Table 6. Band-gap energy of some solids
Material	$E_g$ (eV)
MoVC	0
La2C3	0